Values from experiment

| composition | unit cell, lab-measured |
|---|---|
| NbZn3 (Pm-3m, powder, cubic, ordered Cu3Au-type arrangement) | a = 3.93 Å |